Reported measurements

composition, source, work function [eV]
LaB6 (approximate value), experimental, 2.5
Al (gate metal in MOS capacitor), experimental, 4.1
"Ba (film, film on W, 90 K)", experimental, 2.42
"W (polycrystal, bcc, mean of 9 values)", experimental, 4.57
"Pt (film, evaporated in ultra-high vacuum)", experimental, 5.3
"W ((722) face, recrystallized drawn wire, 298 K)", experimental, 4.43
"Lu (P63/mmc, hcp (A3))", experimental, 3.14
"Ta (Im-3m, (100) face, bcc)", experimental, 4.15
"GaN ((0001) face, p-type, some C and O residue, 298 K)", experimental, 5.7
Ag (bulk), experimental, 4.3
"Ru (P63/mmc, (11-24) face, hcp)", experimental, 4.52
CoS (powder), experimental, 4.21
"Dy0.03La0.97B6 (effective thermionic work function, activated at 1923 K, bulk composition, 1873 K)", experimental, 2.94
Au (average of literature values), experimental, 4.89
Eu2O3 (thermionic), experimental, 2.6
SiC, experimental, 3.5